Reported measurements

Experiments find that MgSiO3 (enstatite, orthorhombic, adiabatic, 298 K) has an elastic constant C23 of 53 GPa. Experiments find that U (α, 298 K) has an elastic constant C23 of 108 GPa. Experiments find that NaNH4SeO4(H2O)2 (orthorhombic, 293 K) has an elastic constant C23 of 10 GPa. Experiment gives SrSO4 (celestine, 293 K) an elastic constant C23 of 62 GPa. Experiments find that MgSiO3 (enstatite, orthorhombic pyroxene, 298 K) has an elastic constant C23 of 53 GPa. Experiment gives Al2SiO5 (sillimanite) an elastic constant C23 of 159 GPa. Experiments find that NaNO2 has an elastic constant C23 of 15 GPa. Experiment gives Al4SiO8 (mullite, 298 K) an elastic constant C23 of 136 GPa. Experiments find that NaMgF3 (orthorhombic perovskite, 298 K) has an elastic constant C23 of 43 GPa. Experiments find that CuGeO3 (300 K) has an elastic constant C23 of 23 GPa. Experiments find that Mg1.834Fe0.166SiO4 (olivine) has an elastic constant C23 of 78 GPa. Experiment gives CaSO4(H2O)2 (gypsum, 298 K) an elastic constant C23 of 32 GPa.